composition	melting point (experimental) [°C]
Be (β)	1289
COCl2	-126
Co2P (Pnma, C23 type)	1386
NH4N3 (solid, under pressure, sublimes at 1 atm)	160
EuCl3	622
Se (grey)	220.8
BaMnF4	747
MgSiO3 (enstatite, incongruent)	1540
CaSiGeAl2O8	1465
CaFe2O4	1250
Tb (β, bcc)	1356
Ta2Be17	1990
AmF3 (P63/mmc, LaF3 type)	1395
ThGe (Fm-3m, NaCl type)	1800
SeO2 (tetragonal, triple point)	340
PFCl4 (molecular)	-63